Values from experiment

Researchers measured V (elastic) and found that its Debye temperature is 397 K.